Measured properties

formula	monoclinic angle β (experimental) [°]
NdB9O13(OH)4(H2O)	90.087
TaFeTe4 (α, 295 K)	110.76
Rh2Al9 (Co2Al9 type)	94.81
NaVF4 (NaNbO2F2 type)	101.7
Pu4O4S3 (monoclinic)	118
Na1.3K1.2Ca1.55Al6.2Si29.8O72(H2O)23 (clinoptilolite (heulandite type), natural sample)	116.39